Experiments find that Fe3Mo2C (M6C, face-centred cubic, 298 K) has a hardness of 10 GPa. Experiments find that ZrC (ceramic, about 97% dense, 5 vol% free carbon) has a hardness of 18 GPa. Experiments find that Ta2O5 (film, dual ion beam sputtered) has a hardness of 7 GPa.